[measured] Mn2Ga (P63/mmc, film, D0_19, sputtered film on Ru (0001), 300 K): saturation magnetisation = 0.201 T
[measured] Y1.29Ca0.75Sm0.4Lu0.56Fe4.25Ge0.75O12 (Ia-3d, film, garnet, epitaxial film, 1.01 um thick): saturation magnetisation = 0.0475 T